Reported measurements

Experiment gives SrTiO3 (powder, CaTiO3 type (perovskite)) a unit cell of a = 3.9 Å.
Experiments find that U2N2S (P-3m1, Ce2O2S type) has a unit cell of a = 3.818 Å, c = 6.61 Å.
Experiments find that Tl2GeS3 (triclinic) has a unit cell of b = 6.749 Å.
Experiment gives Ca6Nd4(SiO4)6 (P63/m, apatite) a unit cell of a = 9.52 Å, c = 7 Å.